Reported measurements

When Ca4MgAl4(PO4)6(OH)4(H2O)12 (C2, montgomeryite, measured specific gravity) is measured, the density is 2.53 g/cm³.
When NiSe1.20 (NiAs type, 293 K) is measured, the density is 7.051 g/cm³.
When SrBr2(H2O)6 is measured, the density is 2.4 g/cm³.
Researchers measured MgPt(CN)4(H2O)7 and found that its density is 2.18 g/cm³.